Laboratory data

In the laboratory, CaCO3 (R-3c, at 550 nm, calcite, along c) shows a refractive index of 1.49.
According to lab measurements, LiB3O5 (at 500 nm, middle principal value, 298 K) has a refractive index of 1.61.
In the laboratory, Na3Fe(SO4)3(H2O)3 (at 589 nm, ferrinatrite, in the basal plane) shows a refractive index of 1.558.
According to lab measurements, GaAs (F-43m, zincblende, at photon energy near the band gap) has a refractive index of 3.65.
In the laboratory, PbTe (Fm-3m, rock-salt, near infrared) shows a refractive index of 5.65.
In the laboratory, Ge33As12Se55 (amorphous, at 10000 nm) shows a refractive index of 2.4967.
In the laboratory, KHSO4 (at 589 nm, orthorhombic, single value) shows a refractive index of 1.48.
In the laboratory, CaCO3 (R-3c, at 800 nm, calcite, in the basal plane) shows a refractive index of 1.6486.
According to lab measurements, U(UO2)3(PO4)2(OH)6(H2O)4 (at 589 nm, vanmeersscheite) has a refractive index of 1.715.
In the laboratory, SiO (film, average over film preparations) shows a refractive index of 1.9.
In the laboratory, Sr2B11O16(OH)5(H2O) (at 589 nm, veatchite, greatest principal value) shows a refractive index of 1.62.
According to lab measurements, SiO2 (amorphous, at 1529.52 nm, fused silica, 1101 K) has a refractive index of 1.4535.
According to lab measurements, Ca5(PO4)3Cl (at 589 nm, chlorapatite, monoclinic, natural mineral, minor F and OH, middle principal value) has a refractive index of 1.667.
In the laboratory, NH4Pr(SeO4)2 (at 589 nm, least principal value) shows a refractive index of 1.677.
In the laboratory, Ti (at 775 nm) shows a refractive index of 2.43.
According to lab measurements, NaAlSi3O8 (at 589 nm, albite, high-temperature modification, greatest principal value) has a refractive index of 1.5357.
According to lab measurements, Al2Si2O5(OH)4 (at 589 nm, kaolinite, mean refractive index of birefringent crystal) has a refractive index of 1.56.
In the laboratory, Ge (near the band gap, on its long-wavelength side, 300 K) shows a refractive index of 4.1.
In the laboratory, SiO2 (amorphous, at 3370 nm, fused silica, 744 K) shows a refractive index of 1.415.
In the laboratory, SiO2 (amorphous, at 589.3 nm, vitreous silica) shows a refractive index of 1.46.
According to lab measurements, MgF2 (polycrystal, infrared, near transmission peak) has a refractive index of 1.3.
In the laboratory, HCaZn2(AsO4)2(OH) (at 589 nm, prosperite, greatest principal value) shows a refractive index of 1.768.
According to lab measurements, AlO(OH) (at 589 nm, diaspore, natural ore specimen, optical constants reported as atypical, middle principal value) has a refractive index of 1.722.
According to lab measurements, Y2SiO5 (at 420 nm) has a refractive index of 1.8.
According to lab measurements, BN (at 630 nm, cubic) has a refractive index of 2.12.
According to lab measurements, PbWO4 (at 589 nm, stolzite, in the basal plane) has a refractive index of 2.27.
According to lab measurements, ScOH(NO3)2(H2O)3 (at 589 nm, greatest principal value) has a refractive index of 1.601.
According to lab measurements, Ca(NbO3)2 (Pbcn, fersmite, greatest principal value) has a refractive index of 2.18.
According to lab measurements, Li2Si2O5 (at 589 nm, low-temperature form, least principal value) has a refractive index of 1.549.
In the laboratory, Si (at 999308 nm, at 300 GHz, resistivity 11000 ohm cm, 298 K) shows a refractive index of 3.414.
According to lab measurements, NH4B5O8(H2O)4 (at 589 nm, greatest principal value) has a refractive index of 1.486.
In the laboratory, LiIO3 (long-wavelength electronic limit n_inf, extrapolated, in the basal plane) shows a refractive index of 1.846.